TiC (face-centred cubic) | experimental | unit cell a = 4.329 Å